Reported measurements

K6Mo7O24(H2O)4 by measurement -> unit cell a = 8.132 Å, b = 35.61 Å, c = 10.338 Å
NbN (face centered cubic) by measurement -> unit cell a = 4.39 Å